Values from experiment

Experiment gives Mg0.75Cu0.25Fe2O4 a saturation magnetisation of 0.151 T.
Experiments find that Fe0.751Al0.249 (13.8 wt% Al) has a saturation magnetisation of 1.34 T.